Ge2Y is a metal, with no band gap. Y has no band gap: it is a metal.